As measured, Sr3Cs4H2(P4O12)3 (I-43d) is found to have a unit cell of a = 15.455 Å.
As measured, Ca2Zn4Fe8(PO4)9(OH)9(H2O)16 (jungite) is found to have a unit cell of a = 11.98 Å, b = 20.37 Å, c = 9.95 Å.
LiCoVO4 (Fd-3m, powder, spinel) was studied experimentally, and its unit cell equals a = 8.276 Å.
Ta (bcc) was studied experimentally, and its unit cell equals a = 3.3 Å.
As measured, CaB3O3(OH)5(H2O)4 (inyoite) is found to have a unit cell of a = 10.65 Å, b = 12.05 Å, c = 8.4 Å.
As measured, Ba2CoF6 (tetragonal) is found to have a unit cell of a = 4.101 Å, c = 16.284 Å.
AuPb2BiTe2S3 (buckhornite, orthorhombic) was studied experimentally, and its unit cell equals b = 12.308 Å.
As measured, SrZn(SeO3)2 (monoclinic) is found to have a unit cell of a = 4.484 Å, b = 14.758 Å, c = 9.427 Å.
As measured, La0.25Ce0.75Ni3.55Co0.75Mn0.4Al0.3 is found to have a unit cell of a = 4.954 Å, c = 4.056 Å.
As measured, SnO2 (P42/mnm, powder, tetragonal) is found to have a unit cell of a = 4.742 Å, c = 3.189 Å.
CoSb3 (powder, cubic) was studied experimentally, and its unit cell equals a = 9.032 Å.
As measured, Na2S2O4 is found to have a unit cell of a = 6.404 Å, b = 6.559 Å, c = 6.586 Å.
Zr(Mo0.5Fe0.5)2 (P63/mmc, polycrystal, C14 Laves) was studied experimentally, and its unit cell equals a = 5.173 Å, c = 8.461 Å.
As measured, FeP (MnP type, Pbnm setting) is found to have a unit cell of a = 5.785 Å, b = 5.177 Å, c = 3.089 Å.
In5.00Sn6.13Pb1.87Sb10.12Bi2.88Se35 (monoclinic) was studied experimentally, and its unit cell equals a = 31.688 Å, b = 4.071 Å, c = 26.541 Å.
As measured, CrCoNi is found to have a unit cell of a = 3.56 Å.
As measured, Ti0.4787Al0.5213 (P4/mmm, L1_0) is found to have a unit cell of a = 3.992 Å, c = 4.073 Å.
Nb2.98Ge (Pm-3n, film, A-15) was studied experimentally, and its unit cell equals a = 5.14 Å.
As measured, MgSrSnSe4 (orthorhombic) is found to have a unit cell of a = 21.76 Å, b = 21.859 Å, c = 13.406 Å.
Pd2MnSb (Fm-3m, L2_1) was studied experimentally, and its unit cell equals a = 6.428 Å.
As measured, YbBa2Cu3O6.14 (P4/mmm, tetragonal, 10 K) is found to have a unit cell of a = 3.839 Å, c = 11.781 Å.
As measured, Gd (β, cI2, phase stable above 1262 C) is found to have a unit cell of a = 4.06 Å.
NaBr (fcc, extrapolated from room temperature to static limit, zero-point motion removed, 0 K) was studied experimentally, and its unit cell equals a = 5.9 Å.
As measured, Ba(ClO4)2(H2O)3 is found to have a unit cell of a = 7.29 Å.
As measured, K2CoC60 (powder, fcc, nominal composition, from Co2+ chloride) is found to have a unit cell of a = 14.264 Å.
As measured, BaZn5 (orthorhombic) is found to have a unit cell of a = 5.37 Å, b = 10.85 Å, c = 8.5 Å.
As measured, MgSiO3 (enstatite (orthopyroxene), mineral, 0-12 mol% Fe silicate) is found to have a unit cell of a = 18.22 Å, b = 8.81 Å, c = 5.21 Å.
(NH4)2CuFe(CN)6 (perovskite) was studied experimentally, and its unit cell equals a = 10.1 Å.
As measured, MnSb (P63/mmc, NiAs type (B8)) is found to have a unit cell of a = 4.13 Å, c = 5.79 Å.
As measured, KEuP4O12 (α) is found to have a unit cell of a = 7.28 Å, b = 8.39 Å, c = 7.98 Å.
Pb10Cl2(PO4)6 (apatite) was studied experimentally, and its unit cell equals a = 9.95 Å, c = 7.31 Å.
As measured, KBr (cF8) is found to have a unit cell of a = 6.59 Å.